| formula | bulk modulus [GPa], experimental |
|---|---|
| NaI (Fm-3m, rock salt, adiabatic, 295 K) | 15.92 |